Values from experiment

According to lab measurements, Ce (γ, to isostructural alpha phase, approximate value) has a transition pressure of 8 kbar. In the laboratory, InSb (to high-pressure phase) shows a transition pressure of 22 kbar. In the laboratory, Sm0.85Pr0.15S0.85Se0.15 (polycrystal, NaCl type, semiconducting, to metallic phase, discontinuous, 300 K) shows a transition pressure of 7 kbar. According to lab measurements, SmS (semiconducting, to collapsed intermediate-valence phase, no change in crystal symmetry) has a transition pressure of 6.5 kbar. According to lab measurements, Sm4Bi3 (I-43d, polycrystal, anti-Th3P4 type, breakdown of anti-Th3P4 structure, second transition on compression, approximate, 298 K) has a transition pressure of 100 kbar.